Experimental results

[measured] CaO (isotropic average from elastic moduli, 600 K): longitudinal speed of sound = 7.946 km/s
[measured] Mg0.8Fe0.2SiO3 (pyroxene): longitudinal speed of sound = 7.8 km/s
[measured] Mg1.82Fe0.18SiO4 (Fd-3m, ringwoodite, aggregate average, 298 K): longitudinal speed of sound = 9.69 km/s
[measured] LiH (polycrystal, 6Li isotope, 298 K): longitudinal speed of sound = 10.67 km/s
[measured] MgF2 (along [100]): longitudinal speed of sound = 6.7 km/s
[measured] SiO2 (α, along a): longitudinal speed of sound = 5.7 km/s
[measured] Ca0.29Na0.71Al1.29Si2.71O8 (plagioclase feldspar, natural mineral, isotropic average): longitudinal speed of sound = 6.252 km/s
[measured] InSb (along [111], 293 K): longitudinal speed of sound = 3.88 km/s
[measured] NaCl (isotropic average from single-crystal constants, 450 K): longitudinal speed of sound = 4.43 km/s
[measured] HgS (cinnabar (α), along c, 293 K): longitudinal speed of sound = 2.45 km/s
[measured] Mg1.89Si0.97H0.33O4 (Fd-3m, hydrous ringwoodite (γ), isotropic aggregate average): longitudinal speed of sound = 9.27 km/s
[measured] Cr2O3 (R-3c, α-Al2O3 type (trigonal), Hill average, 293 K): longitudinal speed of sound = 8.72 km/s